Measured properties

Researchers measured Ge (for P, 873 to 1173 K) and found that its diffusion prefactor D0 is 3.3 cm²/s.

When Sn (for Au, along c, 408 to 498 K) is measured, the diffusion prefactor D0 is 0.0058 cm²/s.

Researchers measured Nb0.949Zr0.051 (for Nb) and found that its diffusion prefactor D0 is 63 cm²/s.

Researchers measured UO2.063 (for O, 590 to 873 K) and found that its diffusion prefactor D0 is 0.00206 cm²/s.

When Ti (polycrystal, β, low-energy term of two-exponential fit, for Ta, 1187 to 1873 K) is measured, the diffusion prefactor D0 is 0.0003 cm²/s.

Researchers measured Ti (polycrystal, β, 99.74% pure, for Cr, 1273 to 1473 K) and found that its diffusion prefactor D0 is 0.01 cm²/s.

When Ni (fcc, dilute limit, lowest of three temperature ranges, for H) is measured, the diffusion prefactor D0 is 0.0018 cm²/s.

When BeO (P63mc, wurtzite, for Be, 1473 to 2073 K) is measured, the diffusion prefactor D0 is 0.00249 cm²/s.